Hg₃TaF₆
Band gap: 0 eV

Ta₃Pt
Band gap: 0 eV